Values from experiment

| formula | density [g/cm³], experimental |
|---|---|
| PdBiTe (P213, michenerite, X-ray density, approximate) | 10 |